Values from experiment

HgBr2 (298 K) | measured | density 6.05 g/cm³
Pb(VO3)2 (Pnma) | measured | density 5.88 g/cm³
KMg2B11O19(H2O)9 (kaliborite) | measured | density 2.129 g/cm³
GaSb (300 K) | measured | density 5.61 g/cm³
In (I4/mmm, body-centered tetragonal, 293 K) | measured | density 7.31 g/cm³
PbO (yellow form) | measured | density 9.45 g/cm³
PuBr3 (orthorhombic, 298 K) | measured | density 6.75 g/cm³
ThO2 (288 K) | measured | density 9.876 g/cm³